Laboratory data

[lab-measured] PtS (cooperite): unit cell = a = 3.47 Å, c = 6.11 Å
[lab-measured] Sr2EuSbO6 (tetragonal): unit cell = a = 8.32 Å, c = 8.3 Å